Reported measurements

By experiment, one obtains for Te (trigonal, absolute value) an elastic constant C14 of 12.3 GPa.

Measurements on LiTaO3 (constant electric field, 298 K) yield an elastic constant C14 of -12 GPa.